{"formula": "YB6 (293 K)", "source": "experimental", "resistivity [μΩ cm]": 40}
{"formula": "W2B5 (293 K)", "source": "experimental", "resistivity [μΩ cm]": 21}
{"formula": "Fe (77 K)", "source": "experimental", "resistivity [μΩ cm]": 0.58}
{"formula": "Ru (residual resistivity subtracted, 295 K)", "source": "experimental", "resistivity [μΩ cm]": 7.4}